## Si (1e+17 carriers per cm³)
Experimental results
electron mobility: 700 cm²/(V s)

## In2O3 (Ia-3, bixbyite, n-type, melt grown, maximum observed, Hall, 298 K)
Experimental results
electron mobility: 200 cm²/(V s)

## InSe (hexagonal)
Experimental results
electron mobility: 900 cm²/(V s)

## HgS (F-43m, metacinnabarite, sphalerite, 300 K)
Experimental results
electron mobility: 250 cm²/(V s)

## CdTe (cubic, n-type, purest samples, maximum, Hall, 30 K)
Experimental results
electron mobility: 57000 cm²/(V s)

## ZnO (film, 4.9e+20 carriers per cm³, Al-doped (1.2 wt%), RF sputtered)
Experimental results
electron mobility: 32 cm²/(V s)

## Al (300 K)
Experimental results
electron mobility: 14 cm²/(V s)

## PtSb2
Experimental results
electron mobility: 200 cm²/(V s)

## PbTe (Fm-3m, NaCl type)
Experimental results
electron mobility: 1620 cm²/(V s)

## AgPb100InTe102 (3.1e+18 carriers per cm³, n-type, Hall, 298 K)
Experimental results
electron mobility: 531 cm²/(V s)

## InSb (6.7e+15 carriers per cm³, n-type, along [112], Hall, 77 K)
Experimental results
electron mobility: 168000 cm²/(V s)

## Mg2Sn (Hall, 100 K)
Experimental results
electron mobility: 3500 cm²/(V s)

## Ba0.03Sr0.97TiO3 (from Jonker-type combined analysis, 1273 K)
Experimental results
electron mobility: 0.23 cm²/(V s)

## Bi12GeO20 (I23, effective drift mobility, drift)
Experimental results
electron mobility: 0.0045 cm²/(V s)

## In0.53Ga0.47As (film, 5e+15 carriers per cm³, routine MBE layer on InP, 300 K)
Experimental results
electron mobility: 10000 cm²/(V s)

## Si (9e+15 carriers per cm³, minority carriers, p-type Czochralski, compensated with B and P; carrier density is of holes)
Experimental results
electron mobility: 733 cm²/(V s)

## AlSb (ZnS type)
Experimental results
electron mobility: 200 cm²/(V s)

## CdSe (impurity concentration 1e18 cm-3, 300 K)
Experimental results
electron mobility: 500 cm²/(V s)

## PbS (rock salt, drift, 300 K)
Experimental results
electron mobility: 800 cm²/(V s)

## GaN (film, 5.6e+16 carriers per cm³, undoped, n-type, on sapphire, Hall)
Experimental results
electron mobility: 208 cm²/(V s)

## Ga0.25In0.75As0.5P0.5 (film, 1e+15 carriers per cm³, undoped, MOVPE, lattice-matched to InP, 1.3 um emission, 300 K)
Experimental results
electron mobility: 5900 cm²/(V s)

## GaAs (film, 6e+15 carriers per cm³, n-type, MOCVD, V/III 5, 300 K)
Experimental results
electron mobility: 4170 cm²/(V s)

## SiC (4H, n-type, N-doped about 1e17 cm-3, maximum over temperature, Hall, 100 K)
Experimental results
electron mobility: 1000 cm²/(V s)

## Fe2O3
Experimental results
electron mobility: 0.2 cm²/(V s)

## Bi1.04Cu1.05Se0.99I0.01O (2.4e+18 carriers per cm³, n-type at this temperature, mixed conduction, Hall, 573 K)
Experimental results
electron mobility: 3.3 cm²/(V s)

## PbTe
Experimental results
electron mobility: 2000 cm²/(V s)

## ZnO (film, 1.7e+19 carriers per cm³, undoped, ALD film on glass, Hall, 298 K)
Experimental results
electron mobility: 18 cm²/(V s)

## Ga0.47In0.53As (film, 2e+14 carriers per cm³, nominally undoped, n-type, epitaxial on InP, Hall, 300 K)
Experimental results
electron mobility: 12600 cm²/(V s)

## CdTe (highest reported, low temperature, bulk)
Experimental results
electron mobility: 140000 cm²/(V s)

## ZnO (film, 5.9e+20 carriers per cm³, Al-doped, 2 wt% Al2O3, sputtered in Ar)
Experimental results
electron mobility: 25 cm²/(V s)

## AlAs0.08Sb0.92 (film, 2.6e+17 carriers per cm³, n-type, Te-doped, MBE, Hall, 300 K)
Experimental results
electron mobility: 75 cm²/(V s)

## ZnO (purest material available, drift, 300 K)
Experimental results
electron mobility: 200 cm²/(V s)